Experiment gives HoAg2In (Fm-3m, L2_1 (Heusler), for Ho) an effective paramagnetic moment of 10.23 μB.
Experiment gives Ba3MnMo9O32(H2O)12 (from susceptibility at a single temperature, for Mn, 301 K) an effective paramagnetic moment of 3.88 μB.
Experiment gives K2FeF5 (room-temperature effective moment, not from Curie-Weiss fit, for Fe, 298 K) an effective paramagnetic moment of 4.82 μB.
Experiments find that Mn0.49Ga0.51 (for Mn, 273 to 698 K) has an effective paramagnetic moment of 4.03 μB.
Experiments find that FeO (for Fe) has an effective paramagnetic moment of 4.6 μB.
Experiments find that ReCl5 (from three measurements, for Re) has an effective paramagnetic moment of 2.3 μB.
Experiments find that Co0.0954Mg0.9046O (powder, rock-salt, high-surface-area powder outgassed at 800 C, temperature-independent term subtracted, for Co, 77 to 373 K) has an effective paramagnetic moment of 5.39 μB.
Experiment gives BaCuO2.5 (powder, for Cu) an effective paramagnetic moment of 0.69 μB.
Experiments find that Bi1.6Cr0.8Nb1.6O7 (Fd-3m, pyrochlore, oxygen content 7-δ, for Cr, 300 K) has an effective paramagnetic moment of 4.1 μB.
Experiments find that Cs2NaYCl6 (Cf3+ dopant in diamagnetic host, for Cf, 20 to 100 K) has an effective paramagnetic moment of 10 μB.
Experiments find that Na2Mn(NO3)4 (for Mn) has an effective paramagnetic moment of 6 μB.
Experiments find that K2ReI6 (effective moment at room temperature, not from Curie-Weiss fit, for Re, 298 K) has an effective paramagnetic moment of 3.43 μB.
Experiments find that TlFe4Sb12 (filled skutterudite, for Fe) has an effective paramagnetic moment of 1.69 μB.
Experiments find that K3CoO4 (undiluted, oxygen content approximate, for Co, 293 K) has an effective paramagnetic moment of 2.1 μB.
Experiments find that GdP (for Gd) has an effective paramagnetic moment of 7.7 μB.
Experiments find that CeCo2Ge2 (I4/mmm, for Ce) has an effective paramagnetic moment of 2.74 μB.
Experiment gives K4Mo(CN)7(H2O)2 (for Mo, 298 K) an effective paramagnetic moment of 1.73 μB.
Experiments find that GdFe4As12 (Im-3, filled skutterudite, per formula unit, fitted above 150 K, may include small Fe contribution, for Gd) has an effective paramagnetic moment of 8.09 μB.
Experiments find that RbMnF4 (for Mn) has an effective paramagnetic moment of 4.99 μB.
Experiment gives AgF2 (room-temperature moment, for Ag, 298 K) an effective paramagnetic moment of 2 μB.
Experiment gives Sc0.7575In0.2425 (for Sc) an effective paramagnetic moment of 0.7 μB.
Experiments find that Na2KTiF6 (for Ti, 293 K) has an effective paramagnetic moment of 1.86 μB.
Experiments find that YbC2 (CaC2 type, for Yb) has an effective paramagnetic moment of 4.14 μB.
Experiment gives KVF3 (Pm-3m, cubic perovskite, for V) an effective paramagnetic moment of 3.94 μB.
Experiments find that CeZn (Pm-3m, CsCl type, for Ce) has an effective paramagnetic moment of 2.48 μB.
Experiments find that UPt3 (high-temperature Curie-Weiss fit, for U, in the basal plane) has an effective paramagnetic moment of 2.5 μB.
Experiments find that K2IrCl6 (approximate value, for Ir, 298 K) has an effective paramagnetic moment of 1.77 μB.
Experiments find that Ho0.8Gd0.2Al2 (average over both rare earths) has an effective paramagnetic moment of 10 μB.
Experiments find that SrCrO3 (Pm-3m, cubic perovskite, fitted above 150 K, for Cr) has an effective paramagnetic moment of 2.98 μB.
Experiments find that YVO3 (distorted perovskite, annealed sample, for V) has an effective paramagnetic moment of 2.8 μB.
Experiments find that RbFeF3 (for Fe) has an effective paramagnetic moment of 5.82 μB.
Experiment gives VCl3 (for V, 298 K) an effective paramagnetic moment of 2.78 μB.